Measured properties

According to lab measurements, Pb (along [110], 293 K) has a longitudinal speed of sound of 2.25 km/s.

According to lab measurements, BeO (298 K) has a longitudinal speed of sound of 12.15 km/s.

According to lab measurements, NaCl (Fm-3m, halite) has a longitudinal speed of sound of 4.51 km/s.

In the laboratory, SiO2 (quartz, along [100]) shows a longitudinal speed of sound of 5.72 km/s.

According to lab measurements, Ti2O3 (R-3c, α-Al2O3 type, Hill average of single-crystal constants, 296 K) has a longitudinal speed of sound of 8.535 km/s.

In the laboratory, Na (Im-3m, bcc, along [110]) shows a longitudinal speed of sound of 3.72 km/s.

According to lab measurements, CaSO4 (anhydrite, isotropic polycrystal average) has a longitudinal speed of sound of 5.64 km/s.

In the laboratory, MgAl2O4 (Fd-3m, spinel, Hill average from single-crystal elastic constants, 298 K) shows a longitudinal speed of sound of 9.714 km/s.

According to lab measurements, InAs has a longitudinal speed of sound of 4.28 km/s.

According to lab measurements, NH4Br (solid, along [100], 293 K) has a longitudinal speed of sound of 3.72 km/s.

In the laboratory, KC24 (stage 2, along c, 298 K) shows a longitudinal speed of sound of 4.36 km/s.

According to lab measurements, TiO2 (P42/mnm, rutile, along [100]) has a longitudinal speed of sound of 8 km/s.